composition & method & unit cell \\
\hline
Na2PrO3 (β, hexagonal cell) & experiment & a = 3.406 Å, c = 16.44 Å \\
Co(NH3)6(BF4)2 (K2PtCl6 type) & experiment & a = 11.3 Å \\
Ho2O3 (cubic) & experiment & a = 10.607 Å \\
CdSnO3 (orthorhombic perovskite type) & experiment & b = 5.577 Å, c = 7.867 Å \\
FeS (P63/mmc, NiAs type) & experiment & a = 3.46 Å \\
AuBa2Ca2Cu3O9 & experiment & a = 3.812 Å, b = 3.856 Å, c = 15.443 Å \\
LuI3 (hexagonal) & experiment & a = 7.395 Å, c = 20.71 Å \\
NiSO4(H2O)6 (P41212, retgersite, 298 K) & experiment & a = 6.782 Å, c = 18.28 Å \\
Lu2Si2O7 (powder, type C (monoclinic)) & experiment & a = 6.76 Å, c = 4.685 Å \\
FeZrF6 (R-3, LiSbF6 type, low-temperature form, at or below 219 K) & experiment & c = 14.04 Å \\
MgPb2TeO6 (powder, cubic, 298 K) & experiment & a = 7.994 Å \\
BeAu (P213, FeSi type (B20)) & experiment & a = 4.668 Å \\
Cs2Zn(N3)4 & experiment & a = 21.88 Å, b = 6.762 Å, c = 7.426 Å \\
NiSb (P63/mmc, NiAs type) & experiment & a = 3.95 Å \\
Ni58.8P12.1Sn29.1 (P63/mmc, Ni3Sn2 HT, InNi2 type, composition by EDX/WDS, annealed at 850 C) & experiment & a = 3.921 Å, c = 5.193 Å \\
Ca4Al8Si8O32(H2O)16 (gismondine) & experiment & a = 10.024 Å, b = 10.626 Å, c = 9.832 Å \\
NbTe4 (tetragonal) & experiment & c = 6.836 Å \\
FePO4(H2O)2 (orthorhombic Pbca) & experiment & a = 9.867 Å, b = 10.097 Å, c = 8.705 Å \\
PbZrO3 (orthorhombic) & experiment & a = 5.884 Å, b = 11.768 Å, c = 8.22 Å \\
KNiF3 (E2_1 (perovskite type), listed as cubic) & experiment & a = 4.013 Å \\
Zn (P63/mmc, hcp, 290 K) & experiment & a = 2.659 Å, c = 4.935 Å \\
ReO2 (orthorhombic, high-temperature form) & experiment & a = 4.809 Å, b = 5.643 Å, c = 4.601 Å \\
Gd2S3 (orthorhombic) & experiment & b = 3.932 Å \\
CrGa2S4 (Fd-3m, spinel) & experiment & a = 9.95 Å \\
Te (tellurium) & experiment & a = 4.457 Å, c = 5.929 Å \\
NaCl (Fm-3m, rock salt) & experiment & a = 5.638 Å \\
Sm2O3 (Ia-3, D5_3 (bixbyite type)) & experiment & a = 10.85 Å \\
UGe3 (Pm-3m, AuCu3 type) & experiment & a = 4.2 Å \\
Fe3(PO4)2(H2O)8 (vivianite) & experiment & a = 10.086 Å, b = 13.441 Å, c = 4.703 Å \\
ZrO2 (powder, monoclinic) & experiment & a = 5.146 Å, b = 5.205 Å, c = 5.313 Å \\
CuGa(CN)4 (cubic) & experiment & a = 5.729 Å \\
Co3Sn2 (hexagonal, high-temperature) & experiment & a = 4.162 Å, c = 5.233 Å \\